Values from experiment

Researchers measured Pd0.448Au0.283Ag0.271 (ternary interdiffusion coefficient, direct term, Ag as dependent component, for Au, 1393 K) and found that its diffusion coefficient is 5.03e-10 cm²/s.
When CdTe (approximate, temperature-independent region, Te-rich, for In, 473 to 573 K) is measured, the diffusion coefficient is 2e-13 cm²/s.
When MoO3 (film, CVD at 150 C, precursor/O2 ratio 1/40, as deposited, for Li) is measured, the diffusion coefficient is 1.16e-11 cm²/s.
When Si (fast component, erfc fit, plasma deuteration at 250 C for 30 min, for D, 523 K) is measured, the diffusion coefficient is 7.2e-11 cm²/s.
When Si (for Au, 1573 K) is measured, the diffusion coefficient is 2.5e-06 cm²/s.
When LiMn1.5Ni0.5O4 (spinel, disordered, oxygen-deficient, approximate, for Li, 298 K) is measured, the diffusion coefficient is 5.1e-10 cm²/s.
Researchers measured Fe (Im-3m, α, dilute solid solution, for Co, 1073 K) and found that its diffusion coefficient is 1.9e-12 cm²/s.
Researchers measured H0.042Nb2O5 (film, chemical diffusion coefficient, for H) and found that its diffusion coefficient is 3.6e-08 cm²/s.
Researchers measured UO2 (effective, from in-pile release analysis, for Br, 1042 K) and found that its diffusion coefficient is 1.65e-14 cm²/s.
Researchers measured Zr (P63/mmc, α, for Ni, along c, 1123 K) and found that its diffusion coefficient is 6e-06 cm²/s.
When FeS (self-diffusion, at 1013.25 hPa sulphur vapour, for Fe, 943 K) is measured, the diffusion coefficient is 1.6e-08 cm²/s.
Researchers measured InSb (57Co tracer, depth 10 to 50 um, one of three depth-dependent mechanisms, for Co, 693 K) and found that its diffusion coefficient is 3e-12 cm²/s.
Researchers measured Al2O3 (ruby, doped with 0.5 mass% Cr, for Fe, 1473 K) and found that its diffusion coefficient is 3.73e-14 cm²/s.
When Bi2V0.9Co0.1O5.35 (ceramic, tracer diffusion, dry oxygen, no applied current, for O, 973 K) is measured, the diffusion coefficient is 3e-07 cm²/s.
When Si (for P, 1473 K) is measured, the diffusion coefficient is 3.5e-12 cm²/s.
Researchers measured MoSi2 (film, volume diffusion, for B, 1333 K) and found that its diffusion coefficient is 8e-13 cm²/s.
When Cu0.971In0.029 (intrinsic diffusion coefficient, for Cu, 970 K) is measured, the diffusion coefficient is 2.4e-11 cm²/s.
Researchers measured Fe (γ, interstitial, for B, 1273 K) and found that its diffusion coefficient is 6.1e-07 cm²/s.
Researchers measured Ag (powder, volume diffusion, derived from compact shrinkage with sintering model, for Ag, 1073 K) and found that its diffusion coefficient is 4.8e-10 cm²/s.
When La0.95Sr0.05MnO3 (tracer diffusion coefficient D*, for O, 1173 K) is measured, the diffusion coefficient is 2.44e-13 cm²/s.
Researchers measured Ag (at 0.95 of melting temperature, for Ag) and found that its diffusion coefficient is 2.9e-09 cm²/s.
When Co (for Co, 1523 K) is measured, the diffusion coefficient is 9.18e-11 cm²/s.
Researchers measured Bi2Al4O9 (Pbam, powder, 18O tracer, mean crystal radius 196 nm, for O, 1073 K) and found that its diffusion coefficient is 1.7e-18 cm²/s.
When Ti (α, for C, 1009 K) is measured, the diffusion coefficient is 2e-09 cm²/s.